As measured, TiO2 (P42/mnm, at 4300 nm, rutile, in the basal plane) is found to have a refractive index of 2.335.
As measured, Ca2SiO4 (at 589 nm, larnite (β), greatest principal value) is found to have a refractive index of 1.73.
KAlSi3O8 (orthoclase, average over directions, visible) was studied experimentally, and its refractive index equals 1.525.
GaAs (film, crystallized by annealing to 360 °C) was studied experimentally, and its refractive index equals 3.37.
TlBr0.44I0.56 (at 5000 nm, KRS-5) was studied experimentally, and its refractive index equals 2.38.
YAlO3 (at 1060 nm, perovskite, along b) was studied experimentally, and its refractive index equals 1.943.
As measured, Al3(OH)3(PO4)2(H2O)5 (Pnma, at 589 nm, wavellite, natural, Hellertown, minor F, greatest principal value) is found to have a refractive index of 1.55.
As measured, BaTiO3 (at 2128.4 nm, along c, 298 K) is found to have a refractive index of 2.2593.
As measured, MgF2 (P42/mnm, at 589 nm, sellaite) is found to have a refractive index of 1.4.
As measured, C0.768H0.232 (amorphous, film, at 550 nm, ta-C:H, ion beam deposited from C6H6 at 1 kV) is found to have a refractive index of 2.43.
Al2O3 (artificial alumina, 99.98% pure) was studied experimentally, and its refractive index equals 1.77.
As measured, Cu (at 347 nm) is found to have a refractive index of 1.19.
As measured, Nd2Ti2O7 (at 526.5 nm, monoclinic, along c) is found to have a refractive index of 2.23.
As measured, Si (at 590 nm) is found to have a refractive index of 3.962.
Be3Al2Si6O18 (at 589 nm, beryl, natural emerald, trace Cr, Gachala Colombia, along c) was studied experimentally, and its refractive index equals 1.57.
K0.005Na0.195Ca0.8Al1.8Si2.2O8 (at 589 nm, plagioclase, heat-treated, after heat treatment, least principal value) was studied experimentally, and its refractive index equals 1.5671.
As measured, Na2Mg3Fe2Si8O22(OH)2 (C2/m, at 589 nm, magnesioriebeckite, greatest principal value) is found to have a refractive index of 1.672.
CdS (at 633 nm, hexagonal, point group 6mm, along c) was studied experimentally, and its refractive index equals 2.477.
As measured, TiO2 (film, e-beam evaporated from Ti3O5 at 1.00 nm/s) is found to have a refractive index of 2.26.
As measured, Se (trigonal, middle principal value) is found to have a refractive index of 3.
As measured, ZrO2 (at 589 nm, baddeleyite, monoclinic, greatest principal value) is found to have a refractive index of 2.2.
As measured, Si (amorphous, extrapolated to zero photon energy with single-oscillator fit; dense self-ion-implanted, non-hydrogenated) is found to have a refractive index of 3.697.
CuAlSe2 (at 500 nm, in the basal plane) was studied experimentally, and its refractive index equals 2.7797.
KMgCl3(H2O)6 (Pban, at 589 nm, carnallite, least principal value) was studied experimentally, and its refractive index equals 1.467.